Experimental results

CsHgCl3 by measurement -> melting point 404 °C
YS2 by measurement -> melting point 1660 °C
BaO (approximate) by measurement -> melting point 2020 °C
BaAl4 by measurement -> melting point 1097 °C
Fe(NO3)2(H2O)6 by measurement -> melting point 60 °C
GeFCl3 by measurement -> melting point -49.8 °C
Tl4HgI6 by measurement -> melting point 396 °C
Mg (P63/mmc, hcp) by measurement -> melting point 650 °C
Zr2Ge3 by measurement -> melting point 1550 °C
Pb5SeO7 (congruent) by measurement -> melting point 805 °C
HCN by measurement -> melting point -13.3 °C
Mg12La (Mg12Ce(II) type, incongruent) by measurement -> melting point 640 °C
ZrN by measurement -> melting point 3035 °C
NH4Al(SO4)2(H2O)12 (tschernigite) by measurement -> melting point 93.5 °C
Al2TiO5 (orthorhombic) by measurement -> melting point 1860 °C
LaCl3 (dehydrated hydrate, under nitrogen) by measurement -> melting point 850.7 °C
Hf0.2Ta0.8C (solid solution at melting maximum, approximate) by measurement -> melting point 3940 °C
Ca3TaGa3Si2O14 (ordered langasite type) by measurement -> melting point 1350 °C
RuO4 (approximate) by measurement -> melting point 25 °C
SnO by measurement -> melting point 1050 °C
H2O (ice, at mean sea-level atmospheric pressure) by measurement -> melting point 0 °C
Hg3Te2I2 (incongruent, peritectic) by measurement -> melting point 501 °C
Cu2(ReO4)2 by measurement -> melting point 380 °C
LaAl4 (incongruent) by measurement -> melting point 1222 °C